Reported measurements

By experiment, one obtains for LiTlO2 (Fm-3m, γ, disordered NaCl type) a unit cell of a = 4.57 Å. Measurements on NaAlSi3O8 (low albite, natural, Ab98.5An0.5Or1, C-1 cell) yield a unit cell of a = 8.14 Å, b = 12.79 Å, c = 7.16 Å. By experiment, one obtains for Ge (diamond cubic) a unit cell of a = 5.66 Å. By experiment, one obtains for NiAl2O4 (Fd-3m, partly inverse spinel, inversion parameter 0.375) a unit cell of a = 8.05 Å.